Experimental results

GaSe (298 K) by measurement -> hole mobility 45 cm²/(V s)
Pb0.976Eu0.024Se (film, 2.9e+17 carriers per cm³, p-type, epilayer on BaF2, Se enriched, Hall coefficient at 1 T, Hall, 300 K) by measurement -> hole mobility 210 cm²/(V s)
CdTe (F-43m, zincblende, 300 K) by measurement -> hole mobility 60 cm²/(V s)
LaCuOSe (P4/nmm, film, 1.7e+21 carriers per cm³, heavily Mg-doped epitaxial film, 298 K) by measurement -> hole mobility 3.5 cm²/(V s)